Laboratory data

compound	bond length (experimental) [Å]
H2O (P63/mmc, ice Ih, hydrogen-bond O...O distance, for O-O, 273.15 K)	2.765
Ca0.9Li0.13Ge1.97 (P63mc, stacking variant of CaSi2 type, for Ge-Ge)	2.53